SiO2 (amorphous, drawn fibre, 30 um diameter, +/-20%) was studied experimentally, and its shear modulus equals 35 GPa.
CaMgSi2O6 (diopside, isotropic average, 298 K) was studied experimentally, and its shear modulus equals 67 GPa.
As measured, SiO2 (amorphous, fused silica fibre) is found to have a shear modulus of 31.5 GPa.
As measured, Mg3Al2Si3O12 (Ia-3d, garnet, 298 K) is found to have a shear modulus of 90 GPa.